Experimental results

formula & method & Debye temperature [K] \\
\hline
SnO2 (P42/mnm, rutile) & experiment & 563 \\
Mg (from specific heat between half and 1.5 times theta, calorimetric) & experiment & 330 \\
FeIr(CN)6 (diffraction) & experiment & 287 \\
Y (α, value at 0 K, elastic) & experiment & 258 \\
Ca (Debye fit near T/theta = 0.3, calorimetric) & experiment & 230 \\
Bi (from heat capacity at T near half the Debye temperature, calorimetric) & experiment & 120 \\
Sn (I41/amd, white, fit where Cv is about half the Dulong-Petit value, calorimetric) & experiment & 170 \\
Sn (I41/amd, white, low-temperature limit, calorimetric) & experiment & 195 \\
Re (P63/mmc, hcp, from specific heat between θ/2 and θ, calorimetric) & experiment & 275 \\
W (from data near half the Debye temperature, calorimetric) & experiment & 315 \\
SrO (Fm-3m, rock salt, Hill average of single-crystal elastic constants, elastic, 296 K) & experiment & 438 \\
B (Debye fit to heat capacity where Cv is about half the Dulong-Petit value, calorimetric) & experiment & 1250 \\
W (from specific heat at T near half the Debye temperature, calorimetric) & experiment & 315 \\
Si (amorphous, calorimetric) & experiment & 528 \\
GaSb (F-43m, sphalerite, 298 K) & experiment & 267 \\
Na (fit where Cv is about half the Dulong-Petit value, calorimetric) & experiment & 150 \\
Ni (limit at 0 K, calorimetric) & experiment & 441 \\
Ir (mostly from very low temperature heat capacity, calorimetric) & experiment & 420 \\
CaTiO3 (from low-temperature heat capacity, calorimetric) & experiment & 750 \\
W (Debye fit near T = 0.3 theta, calorimetric) & experiment & 315 \\
Nb0.3Mo0.7 (Im-3m, bcc, calorimetric) & experiment & 442 \\
Er (approximate value) & experiment & 167 \\
Ag (elastic, 290 K) & experiment & 216 \\
Sr (chosen to fit specific heat at 100-300 K, calorimetric, 100 to 300 K) & experiment & 170 \\
HgSe (cubic, measured at about half the Debye temperature) & experiment & 240 \\
Ir (chosen to fit specific heat at 100-300 K, calorimetric, 100 to 300 K) & experiment & 280 \\
KCl (low-temperature limit, near 0 K, calorimetric) & experiment & 235 \\
MnS (Fm-3m, NaCl structure, from measured elastic constants, elastic) & experiment & 420 \\
Ba8Cd7.6Ge38.4 (calorimetric) & experiment & 192 \\
Y (from data between half the Debye temperature and the Debye temperature, calorimetric) & experiment & 213 \\
Li (elastic) & experiment & 366 \\
RbI (elastic) & experiment & 102 \\